- GaN (n-type, chemically cleaned, air-exposed, with Pt): Schottky barrier for electrons (measured) 1.6 eV
- Si ((111) face, n-type, native interface; much higher than typical transport values, with Sm): Schottky barrier for electrons (measured) 0.7 eV
- Si ((100) face, n-type, epitaxial (100), 6-fold interface, partial 1x2 reconstruction, with NiSi2): Schottky barrier for electrons (measured) 0.4 eV
- ZnO (nitrogen-plasma-treated surface, ideality factor 1.12, with Pt, 298 K): Schottky barrier for electrons (measured) 0.87 eV